Measured properties

## PbTe (1.1e+19 carriers per cm³, p-type, carrier density from 77 K Hall coefficient, Hall, 77 K)
Measured results
hole mobility: 8040 cm²/(V s)